BaZnGeSe4
Energy gap: 2.46 eV

BaCdGeS4
Energy gap: 2.58 eV